Experimental results

Nb5Si3 (tetragonal) by measurement -> density 7.16 g/cm³
InPO4 (orthorhombic, 298 K) by measurement -> density 4.9 g/cm³